Values from experiment

MoS2 (P63/mmc, polycrystal, molybdenite, pellet, 95% dense, 300 to 810 K) by measurement -> linear thermal expansion coefficient 5.84 10⁻⁶/K